[measured] Ru (293 K): resistivity = 7.37 μΩ cm
[measured] Fe0.909Co0.091 (303 K): resistivity = 18.12 μΩ cm
[measured] Ba (polycrystal, 500 K): resistivity = 72.4 μΩ cm
[measured] Al65Cu19.5Ru15.5 (icosahedral quasicrystal, 300 K): resistivity = 10500 μΩ cm
[measured] W (printed as conductivity): resistivity = 5.59 μΩ cm
[measured] Nb0.705Sn0.295 (vapour-deposited strip, Tc 18.3 K, 77 K): resistivity = 39 μΩ cm
[measured] Cu0.7962Pd0.2038 (400 K): resistivity = 17.78 μΩ cm
[measured] Fe (Im-3m, α (bcc), limit for highest purity, annealed, 273 K): resistivity = 8.7 μΩ cm
[measured] NbC (fcc): resistivity = 35 μΩ cm
[measured] PuPt3 (Pm-3m, AuCu3 type, 300 K): resistivity = 90 μΩ cm
[measured] Ag (commercial fine silver wire): resistivity = 1.59 μΩ cm
[measured] SN (polythiazyl (SN)x, along b, 300 K): resistivity = 500 μΩ cm